Experimental results

compound	band gap (lab-measured) [eV]
AlAs	2.09